Values from experiment

[experimental] ZrC (mean value): linear thermal expansion coefficient = 7 10⁻⁶/K
[experimental] U (along a, 298 to 923 K): linear thermal expansion coefficient = 36.7 10⁻⁶/K
[experimental] MoSi2 (273 to 1673 K): linear thermal expansion coefficient = 8.56 10⁻⁶/K
[experimental] NdCrO3 (perovskite, mean, room temperature to 900 C, 298 to 1173 K): linear thermal expansion coefficient = 8.3 10⁻⁶/K
[experimental] Ag (575.75 K): linear thermal expansion coefficient = 21.6 10⁻⁶/K
[experimental] Ti2O3 (along c, 283 to 333 K): linear thermal expansion coefficient = 26 10⁻⁶/K
[experimental] HfV2O7 (negative expansion regime, above about 120 C): linear thermal expansion coefficient = -7.2 10⁻⁶/K
[experimental] Si: linear thermal expansion coefficient = 3.3 10⁻⁶/K
[experimental] Ni0.76Al0.24 (Pm-3m, L1_2, smoothed values, 300 K): linear thermal expansion coefficient = 12.5 10⁻⁶/K
[experimental] KH2AsO4 (KDP type, along a, 293 K): linear thermal expansion coefficient = 23.4 10⁻⁶/K
[experimental] Be (275 to 311 K): linear thermal expansion coefficient = 10.66 10⁻⁶/K
[experimental] Cr2O3 (ceramic, mean up to the upper temperature): linear thermal expansion coefficient = 8.8 10⁻⁶/K